Reported measurements

[experimental] Al2SiO5 (at 589 nm, andalusite, least principal value): refractive index = 1.634
[experimental] Si (approximate): refractive index = 3.5
[experimental] MnFe2(PO4)2(OH)2(H2O) (at 589 nm, kryzhanovskite, least principal value): refractive index = 1.79
[experimental] Be4Si2O7(OH)2 (at 589 nm, bertrandite, least principal value): refractive index = 1.591
[experimental] NaH(UO2)2(PO4)2(H2O)7 (at 589 nm, along c): refractive index = 1.57
[experimental] ZnS (at 633 nm, hexagonal, along c): refractive index = 2.36
[experimental] Ca6(CO3)1.58(Si2O7)0.21(OH)7Cl0.50(OH)0.08(H2O)0.42 (Pnma, at 589 nm, defernite, greatest principal value): refractive index = 1.584
[experimental] NaBi(MoO4)2 (at 589.2 nm, scheelite type, along c): refractive index = 2.223
[experimental] SiO2 (P42/mnm, at 589 nm, stishovite, synthetic, in the basal plane): refractive index = 1.8
[experimental] Hg2Cl2 (at 589 nm, in the basal plane, 298 K): refractive index = 1.973
[experimental] CdSe (infrared transparency range): refractive index = 2.5
[experimental] PbZnSiO4 (at 589 nm, larsenite, middle principal value): refractive index = 1.95